Values from experiment

By experiment, one obtains for CaCO3 (R-3c, calcite, 423 K) an elastic constant C13 of 51 GPa. By experiment, one obtains for CaMoO4 (tetragonal, 298 K) an elastic constant C13 of 47 GPa. Measurements on In (tetragonal, adiabatic, 300 K) yield an elastic constant C13 of 40 GPa. Measurements on SiO2 (α-quartz, 294 K) yield an elastic constant C13 of 12 GPa. By experiment, one obtains for Mg0.8Fe0.2SiO3 (orthorhombic (bronzite)) an elastic constant C13 of 55 GPa. By experiment, one obtains for La3Ga5SiO14 (P321, langasite, 1224 K) an elastic constant C13 of 88 GPa. By experiment, one obtains for Cd (hexagonal, adiabatic, 298 K) an elastic constant C13 of 41 GPa. By experiment, one obtains for Mg (adiabatic, 298 K) an elastic constant C13 of 21 GPa. Measurements on ZnO (hexagonal) yield an elastic constant C13 of 106 GPa. By experiment, one obtains for CaFeSi2O6 (hedenbergite, 298 K) an elastic constant C13 of 79 GPa. By experiment, one obtains for Ba2Si2TiO8 (fresnoite, constant electric field, 298 K) an elastic constant C13 of 24 GPa. By experiment, one obtains for MgCd3 (P63/mmc) an elastic constant C13 of 30 GPa. Measurements on Cd yield an elastic constant C13 of 41 GPa. By experiment, one obtains for UPt3 (P63/mmc, hexagonal, 300 K) an elastic constant C13 of 173 GPa. Measurements on TeO2 (paratellurite, constant electric field) yield an elastic constant C13 of 22 GPa. By experiment, one obtains for BaTiO3 (perovskite, ferroelectric, constant electric field, 298 K) an elastic constant C13 of 114 GPa.